Experimental results

Experiments find that Au0.0748Cu0.9252 (polycrystal, for Cu, 1133 K) has a diffusion coefficient of 3.02e-10 cm²/s.
Experiment gives Cu0.9252Au0.0748 (intrinsic diffusivity in concentration gradient, for Au, 1133 K) a diffusion coefficient of 2.8e-10 cm²/s.
Experiments find that SiC (near-surface region, Al surface concentration about 1e21 cm-3, for Al, 2473 K) has a diffusion coefficient of 5.6e-14 cm²/s.
Experiment gives Si (intrinsic diffusion, for P, 1373 K) a diffusion coefficient of 1.4e-13 cm²/s.